Measured properties

composition & method & heat of fusion [kcal/mol] \\
\hline
LiCl & experiment & 4.76 \\
NbBr5 & experiment & 6.4 \\
Sn & experiment & 1.645 \\
TeF6 & experiment & 2.1 \\
Ni(NO3)2(H2O)6 & experiment & 10.6 \\
AgBr & experiment & 2.37 \\
TeCl4 & experiment & 4.51 \\
TeF4 & experiment & 6.351 \\